Laboratory data

[experimental] Ag (high purity, 77 K): thermal conductivity = 471 W/(m K)
[experimental] Cu (99.9% purity, 773 K): thermal conductivity = 358 W/(m K)
[experimental] TiO2 (not direction-resolved, 500 K): thermal conductivity = 5.9 W/(m K)
[experimental] C (diamond, approximate, 298 K): thermal conductivity = 1990 W/(m K)
[experimental] AlN (473 K): thermal conductivity = 170 W/(m K)
[experimental] Ag (99.9% pure, 173 K): thermal conductivity = 422 W/(m K)
[experimental] ZrN (cubic, 1273 K): thermal conductivity = 21.5 W/(m K)
[experimental] BN (polycrystal, 1273 K): thermal conductivity = 21 W/(m K)